{"formula": "Pb0.792Sn0.208Te (2.6e+18 carriers per cm³, p-type, 300 K)", "source": "experimental", "electronic permittivity": 40.5}
{"formula": "LiCl", "source": "experimental", "electronic permittivity": 2.747}
{"formula": "AgCl (from n squared)", "source": "experimental", "electronic permittivity": 4}
{"formula": "AgBr (Fm-3m)", "source": "experimental", "electronic permittivity": 4.6}